Experimental results

Researchers measured CoSb3 (Im-3, skutterudite, unfilled) and found that its electron mass is 3.1 m_e.